Reported measurements

C (graphite (α, hexagonal), 293.2 K) by measurement -> density 2.3 g/cm³
Pd2Si (P321, Fe2P type) by measurement -> density 9.7 g/cm³
RhF6 (293 K) by measurement -> density 3.1 g/cm³
Mg2Al4Si5O18 by measurement -> density 2.6 g/cm³
NH4N3 (orthorhombic) by measurement -> density 1.3 g/cm³
Cu2Pb2(SeO3)(SeO4)(OH)4 (P21/m, schmiederite, from X-ray cell) by measurement -> density 5.6 g/cm³
Pd77.5Cu6Si16.5 (amorphous) by measurement -> density 10 g/cm³
HgSe by measurement -> density 8.3 g/cm³